Reported measurements

composition	Vickers hardness (experimental) [kgf/mm²]
Pt0.909Rh0.091 (annealed)	75
ZrC	2930
Pt0.899Ir0.101 (annealed, 10 wt% Ir)	120
SiC (ceramic, pressureless sintered, 98.5% SiC)	2400
AlN (ceramic, hot-pressed, 2% porosity)	1200
Tm (hcp, 10 kg load)	48
C (Fd-3m, (110) face, diamond, natural type IIa, 1 kg load, along <110>, 293 K)	9600
Mo0.961Hf0.039 (77 K)	455
Gd	52
Mg (polycrystal, powder metallurgy, blend-press-sinter, grain size 60 um)	37.4
Mo0.25V0.25Ti1.5Zr0.5Nb0.25	387.2
TiC (cubic, load 50-1000 g)	3200
Cr23C6 (complex cubic, 50 g load)	1650
Cu (soft-annealed, before irradiation)	44
Rh0.17Cu0.83 (microhardness, HV0.02)	202
Mo0.924Pt0.076 (186 K)	949
Pr (α)	43
Pd0.745Mn0.255 (polycrystal, annealed, 298 K)	116
TiB2 (50 g load)	3400
RuS2 (Pa-3, laurite, average, 25 g load)	2870
Rh (film, surface coating)	800
CrN (film, industrial PVD coating)	2100
Ru0.850Os0.093Ir0.033Cu0.024As1.928S0.015Sb0.001 (anduoite, 50 g load, natural mineral, microprobe composition)	1077.9
CrN (film, commercial PVD hard coating, HV0.05 load)	2200
Tc (P63/mmc, hcp, A3, annealed at 950 C)	151
Ni (film, as electrodeposited, Watts bath pH 3.0)	140
Ta (polycrystal, arc-melted ingot, as cast, 1473 K)	21
WC (298 K)	2400
Al2O3 (typical approximate value, 298 K)	2500
BeO (298 K)	1300
WC (50 g load)	2400
NbC (50 kgf load)	2000